## CdS (vacuum-cleaved surface, with Pt, 298 K)
Measured results
Schottky barrier for electrons: 0.86 eV

## GaAs (Pt/Ti bilayer contact, unreacted, up to 350 C, approximate, with Ti)
Measured results
Schottky barrier for electrons: 0.81 eV

## CdTe (vacuum-cleaved surface, with Pt, 298 K)
Measured results
Schottky barrier for electrons: 0.58 eV

## GaN (approximate value, with Ni)
Measured results
Schottky barrier for electrons: 0.7 eV

## CdS (n-type; average where reported values spread, with Au, 300 K)
Measured results
Schottky barrier for electrons: 0.78 eV

## Si (chemically prepared surface, with Mo, 300 K)
Measured results
Schottky barrier for electrons: 0.56 eV

## Si ((100) face, with CoSi2)
Measured results
Schottky barrier for electrons: 0.7 eV

## GaN ((0001) face, laterally homogeneous, extrapolated to n=1, with Ag)
Measured results
Schottky barrier for electrons: 0.82 eV

## Si (n-type, zero bias, with Au, 298 K)
Measured results
Schottky barrier for electrons: 0.78 eV

## SiC (film, 6H, low-doped n-type, with Ni2Si)
Measured results
Schottky barrier for electrons: 1.3 eV

## GaAs (approximate, contact not annealed, with Au)
Measured results
Schottky barrier for electrons: 0.9 eV

## SiC (P63mc, 4H, typical value, thermionic emission analysis, with Ti, 298 K)
Measured results
Schottky barrier for electrons: 1.27 eV

## Si (amorphous, film, a-Si:H, hydrogenated amorphous silicon, with Pd)
Measured results
Schottky barrier for electrons: 0.97 eV

## ZnO (vacuum-cleaved surface, with Pt, 298 K)
Measured results
Schottky barrier for electrons: 0.75 eV

## CdS (n-type, chemically prepared surface, with Au, 300 K)
Measured results
Schottky barrier for electrons: 0.68 eV

## SiC (P63mc, 4H, n-type, with Ni, 300 K)
Measured results
Schottky barrier for electrons: 1.63 eV

## ZnO (film, (0001) face, pulsed laser deposited ZnO, ideality factor 1.49, with Pd)
Measured results
Schottky barrier for electrons: 0.81 eV

## Al2O3 (film, barrier 2 of asymmetric Al-Al2O3-Al tunnel junction, gaseous anodized oxide, with Al)
Measured results
Schottky barrier for electrons: 2.4 eV

## SiC (P63mc, (0001) face, 4H, laterally homogeneous, image-force corrected, with Pt)
Measured results
Schottky barrier for electrons: 1.63 eV

## GaAs ((100) face, n-type, CE surface, ideality factor 1.12, with Pt, 300 K)
Measured results
Schottky barrier for electrons: 0.92 eV

## Si (with Hf, 300 K)
Measured results
Schottky barrier for electrons: 0.58 eV

## Si ((001) face, laterally homogeneous, image-force corrected, with Pd2Si)
Measured results
Schottky barrier for electrons: 0.88 eV

## GaAs (film, 1e+16 carriers per cm³, MOCVD-grown GaAs, metal deposited in UHV, with Nd)
Measured results
Schottky barrier for electrons: 0.76 eV

## Al0.25Ga0.75As (film, thermionic-field emission analysis, temperature dependence of barrier neglected, epitaxial Al, with Al)
Measured results
Schottky barrier for electrons: 1.1 eV

## Si ((100) face, n-type, sulfur-passivated surface, with Ni)
Measured results
Schottky barrier for electrons: 0.15 eV

## Si ((100) face, n-type Si, polycrystalline silicide, with NiSi)
Measured results
Schottky barrier for electrons: 0.65 eV

## GaAs (n-type, vacuum-cleaved surface, with Cu, 300 K)
Measured results
Schottky barrier for electrons: 0.87 eV

## Si (n-type, approximate typical value, with Al)
Measured results
Schottky barrier for electrons: 0.69 eV

## SiC (P63mc, (0001) face, 4H, as deposited, with Pt)
Measured results
Schottky barrier for electrons: 1.883 eV

## CdS (n-type, with Ni, 300 K)
Measured results
Schottky barrier for electrons: 0.45 eV

## GaN (as-deposited, ideality factor 1.47, with Ni)
Measured results
Schottky barrier for electrons: 0.69 eV

## Si (n-type Si, with Ru)
Measured results
Schottky barrier for electrons: 0.79 eV